Ba3Si4Ta6O26 (shortest Ta-O, Ta-O(3), for Ta-O) by measurement -> bond length 1.92 Å
GaPO4 (P3121, low-quartz, two longer of four bonds, for Ga-O) by measurement -> bond length 1.821 Å
Al2Si2O5(OH)4 (P1, kaolinite, mean over octahedral site Al(3), for Al-O) by measurement -> bond length 1.948 Å
Sb2O3 (Fd-3m, senarmontite (cubic), for Sb-O) by measurement -> bond length 1.98 Å
KAl2(AlSi3O10)(OH)2 (C2/c, muscovite, mean, tetrahedral site, for Si-O) by measurement -> bond length 1.65 Å
Sr (Fm-3m, fcc, for Sr-Sr, 298 K) by measurement -> bond length 4.303 Å
Zr (P63/mmc, α (hcp), at the α-β transition; six nearest neighbours, for Zr-Zr, 1138 K) by measurement -> bond length 3.208 Å
MnF3 (longest of three Jahn-Teller distorted distances, for Mn-F) by measurement -> bond length 2.09 Å
Ga2Te5 (I4/m, tetragonal, for Ga-Te) by measurement -> bond length 2.64 Å
NdAl3(BO3)4 (R32, B(2)-O(3), for B-O) by measurement -> bond length 1.348 Å
Mn2O3 (Ia-3, Mn2O3 type, mean distance, six-coordinate metal, for Mn-O) by measurement -> bond length 2.01 Å
YB12 (Fm-3m, powder, UB12 type, for Y-B) by measurement -> bond length 2.796 Å
Pt(NH3)2Cl2 (cis, mean metal-ammonia distance, for Pt-N) by measurement -> bond length 2.01 Å
RbH (fcc, for Rb-H) by measurement -> bond length 3.025 Å
GaCl2 (Ga(III)-Cl in GaCl4 tetrahedron, for Ga-Cl) by measurement -> bond length 2.18 Å
Cd3(P3O9)2(H2O)14 (mean over all PO4 tetrahedra, for P-O) by measurement -> bond length 1.54 Å
Si (Fd-3m, diamond, for Si-Si, 0 K) by measurement -> bond length 2.35 Å
Y3Fe5O12 (Ia-3d, garnet, octahedral Fe (16a), for Fe-O) by measurement -> bond length 2 Å
(SCl3)(Ti2Cl9) (rhombohedral, terminal Cl, for Ti-Cl) by measurement -> bond length 2.21 Å
IrF3 (for Ir-F) by measurement -> bond length 2.01 Å
YbBr3 (for Yb-Br) by measurement -> bond length 2.798 Å
TiSi2 (between adjacent layers, for Ti-Si) by measurement -> bond length 2.54 Å
Ar (FCC, for Ar-Ar) by measurement -> bond length 3.77 Å
KAl3Si3O10(OH)2 (muscovite, average, for Si-O) by measurement -> bond length 1.6 Å